As measured, ZrSiO4 (zircon, natural mineral, along c, 311 K) is found to have a thermal conductivity of 4.05 W/(m K).